Laboratory data

Cu0.656Zn0.344 (Fm-3m, α (fcc)) | lab-measured | thermal conductivity 117 W/(m K)
GaAs | lab-measured | thermal conductivity 48 W/(m K)
As2S3 (amorphous, glass) | lab-measured | thermal conductivity 0.17 W/(m K)
Sn0.995Tl0.005Se (polycrystal, p-type, 725 K) | lab-measured | thermal conductivity 0.75 W/(m K)
Al2O3 (ceramic, 99.9% pure, sintered, 373 K) | lab-measured | thermal conductivity 23 W/(m K)
H2O (ice, 265.11 K) | lab-measured | thermal conductivity 2.31 W/(m K)
In2Se3 (α, 300 K) | lab-measured | thermal conductivity 1.05 W/(m K)
SiC (ceramic, 1273 K) | lab-measured | thermal conductivity 12.6 W/(m K)
Si3N4 (exact composition may vary) | lab-measured | thermal conductivity 19 W/(m K)
Si0.7Ge0.3 (polycrystal, undoped, sintered, 2 um grain size, reduced by boundary scattering, 298 K) | lab-measured | thermal conductivity 4.3 W/(m K)
Al2O3 (R-3c, corundum, 1073 K) | lab-measured | thermal conductivity 9.9 W/(m K)
La (400 K) | lab-measured | thermal conductivity 15 W/(m K)
Ag (Fm-3m, fcc, 293 K) | lab-measured | thermal conductivity 428 W/(m K)
Ni (from heat flux at 100 K/cm gradient) | lab-measured | thermal conductivity 91 W/(m K)
WSe2 (monolayer, exfoliated single layer, in the basal plane, 300 K) | lab-measured | thermal conductivity 36 W/(m K)
Sn (373 K) | lab-measured | thermal conductivity 63 W/(m K)